Experimental results

Experiment gives K2Sn2S5 (monoclinic) a monoclinic angle β of 108.25 °.
Experiments find that La0.79Ca0.21MnO3 (polycrystal, pseudocubic monoclinic subcell, slow-cooled in air, Mn valence 3.266) has a monoclinic angle β of 89.96 °.
Experiments find that Fe3(PO4)2(OH)2(H2O)4 (whitmoreite) has a monoclinic angle β of 93.8 °.
Experiments find that RbFeS2 (powder, 298 K) has a monoclinic angle β of 112 °.
Experiment gives Na2SO4(H2O)10 (monoclinic) a monoclinic angle β of 107.8 °.
Experiment gives SmCl3(H2O)6 a monoclinic angle β of 93.67 °.
Experiments find that NaAl(SO4)2(H2O)11 (mendozite) has a monoclinic angle β of 92.47 °.
Experiment gives Pt(NH3)4PtI2(NH3)4(HSO4)4(H2O)2 a monoclinic angle β of 126.22 °.
Experiment gives Ni(NH3)4(NO2)2 (trans, monoclinic, 295 K) a monoclinic angle β of 114.8 °.
Experiment gives (Co(H2O)(NH3)5)2(S2O6)3(H2O)2 a monoclinic angle β of 95.99 °.
Experiments find that CuFe(SO4)2(OH)(H2O)4 (guildite) has a monoclinic angle β of 105.28 °.
Experiment gives HKMg2B12O21(H2O)9 (kaliborite) a monoclinic angle β of 100 °.
Experiment gives MgSO4(H2O)6 (hexahydrite) a monoclinic angle β of 98.6 °.
Experiments find that WO3 (monoclinic (room-temperature), phase stable from 17 to 310 C, 298 K) has a monoclinic angle β of 90.88 °.
Experiments find that Pb2In6Se11 (monoclinic) has a monoclinic angle β of 95.4 °.
Experiment gives Pb5Bi6Se14 (monoclinic) a monoclinic angle β of 97.537 °.
Experiments find that Cs(UO2)(SeO3)(HSeO3)(H2O)3 (P21/n setting) has a monoclinic angle β of 105.15 °.
Experiments find that ZnSO4(H2O)6 (bianchite) has a monoclinic angle β of 98.3 °.
Experiment gives Bi2Se3 (powder, monoclinic P2_1/m, metastable, quenched from 7.7 GPa and 673 K) a monoclinic angle β of 115.09 °.
Experiments find that Ba12Sn4S23 (monoclinic) has a monoclinic angle β of 95.82 °.
Experiment gives Pb5Bi12Se23 (monoclinic) a monoclinic angle β of 106.35 °.
Experiment gives Pb6(Te2O10)(CO3)Cl2(H2O) (thorneite, monoclinic) a monoclinic angle β of 101.11 °.
Experiment gives Zn(PO3)2 (polymorph with the long 16.36 A c axis) a monoclinic angle β of 92.23 °.
Experiment gives In(PO3)3 (monoclinic, cell with a = 1355 pm) a monoclinic angle β of 135.03 °.
Experiments find that Sr0.87Ca0.13Al2Si2O8 (slawsonite) has a monoclinic angle β of 90.33 °.
Experiment gives Sr2NiTeO6 (monoclinic distorted perovskite) a monoclinic angle β of 54.67 °.
Experiments find that KMnBP2O7(OH)2 (monoclinic) has a monoclinic angle β of 109.12 °.
Experiments find that CsNb6Cl12O2 (P21/n setting, 295 K) has a monoclinic angle β of 101.6 °.
Experiments find that TlErSe2 (monoclinic) has a monoclinic angle β of 110 °.
Experiment gives SOF2 a monoclinic angle β of 97.2 °.
Experiment gives (NH4)3UO2F5 (monoclinic) a monoclinic angle β of 136.11 °.
Experiment gives LiAlSi2O6 (clinopyroxene) a monoclinic angle β of 110.1 °.